Laboratory data

- Ag0.982Cu0.018 (tracer diffusion in homogeneous alloy; percentages taken as atomic, for Ag, 973 to 1123 K): activation energy of diffusion (lab-measured) 44.8 kcal/mol
- Li (polycrystal, for Pb, 402 to 442 K): activation energy of diffusion (lab-measured) 25.2 kcal/mol
- Ni0.75Ti0.25 (polycrystal, for Ni, 1202 to 1501 K): activation energy of diffusion (lab-measured) 92.9 kcal/mol
- CaCO3 (R-3c, calcite, lattice diffusion, 99.5% CaCO3 with 0.5% MgCO3, for CO2, 963 to 1123 K): activation energy of diffusion (lab-measured) 58 kcal/mol
- Al (bulk lattice self-diffusion, for Al): activation energy of diffusion (lab-measured) 30.1 kcal/mol
- Au0.65Ni0.35 (polycrystal, for Au): activation energy of diffusion (lab-measured) 42.7 kcal/mol
- Cu (interdiffusion, small Pt content, for Pt, 1023 to 1348 K): activation energy of diffusion (lab-measured) 55.7 kcal/mol
- Si (for O, 1373 to 1553 K): activation energy of diffusion (lab-measured) 55.3 kcal/mol
- MgO (for Ca, 1173 to 1973 K): activation energy of diffusion (lab-measured) 49 kcal/mol
- Ag0.9584Cu0.0416 (polycrystal, for Ag, 973 to 1163 K): activation energy of diffusion (lab-measured) 46.6 kcal/mol
- Cu (for O, 1073 to 1303 K): activation energy of diffusion (lab-measured) 16 kcal/mol
- Sn (for In, in the basal plane, 454 to 494 K): activation energy of diffusion (lab-measured) 25.8 kcal/mol